Laboratory data

In the laboratory, Na2Ca2(CO3)3 (Amm2, shortite, 298 K) shows a density of 2.61 g/cm³.
According to lab measurements, Cr3S4 (brezinaite) has a density of 4.11 g/cm³.
According to lab measurements, CoSO4(H2O)7 (bieberite, specific gravity relative to water at 25 C, 298 K) has a density of 1.948 g/cm³.
In the laboratory, AlPO4(H2O)2 (variscite) shows a density of 2.52 g/cm³.
In the laboratory, BeAl2O4 (chrysoberyl, orthorhombic) shows a density of 3.6997 g/cm³.
According to lab measurements, CdP4 (P21/c, monoclinic) has a density of 3.9 g/cm³.
In the laboratory, Na4P2O7 (298 K) shows a density of 2.53 g/cm³.
According to lab measurements, Ba4GeAs4 (P-43n) has a density of 5.04 g/cm³.
According to lab measurements, Fe2MgTi3O10 (kennedyite, pseudobrookite group) has a density of 4.07 g/cm³.
According to lab measurements, LiFePO4 (Pnma, triphylite) has a density of 3.58 g/cm³.
According to lab measurements, Cd (from specific gravity, 293 K) has a density of 8.6 g/cm³.
In the laboratory, NiTi shows a density of 6.5 g/cm³.
According to lab measurements, Al2O3 (ceramic, dense sintered, <1% foreign phase) has a density of 3.95 g/cm³.
According to lab measurements, CaPdF6 (R-3, LiSbF6 type) has a density of 3.81 g/cm³.
According to lab measurements, MgCr2O4 (magnesiochromite) has a density of 4.415 g/cm³.
In the laboratory, Ni(UO2)2(VO4)2(H2O)4 (Pnma, X-ray density) shows a density of 4.51 g/cm³.
In the laboratory, Ti (given as relative density) shows a density of 4.5 g/cm³.
According to lab measurements, BaAg0.5I0.5O3 (perovskite, X-ray density) has a density of 6.64 g/cm³.
According to lab measurements, NaIO4 (tetragonal) has a density of 4.12 g/cm³.
According to lab measurements, PbAl3(PO4)(SO4)(OH)6 (hinsdalite, rhombohedral) has a density of 4.06 g/cm³.
In the laboratory, Mg2Ni (P6222, hexagonal, calculated from unit cell) shows a density of 3.43 g/cm³.
In the laboratory, LaMnO3 (R-3c, polycrystal, trigonal R-3c) shows a density of 6.785 g/cm³.
According to lab measurements, Pu (given as specific gravity) has a density of 19.5 g/cm³.
According to lab measurements, V2N has a density of 5.99 g/cm³.